Measured properties

RuS2 (298 K) by measurement -> formation enthalpy -48.1 kcal/mol
HoH2 (298 K) by measurement -> formation enthalpy -51.7 kcal/mol